Forbidden gap
- EuCdGeS4: 2.5 eV
- GeSe2: 2.5 eV